It takes around 0.17 eV to lift an electron across the bandgap of CoSb₂. With a bandgap of 0.1 eV, Ba₄In₈Sb₁₆ is a narrow-gap material.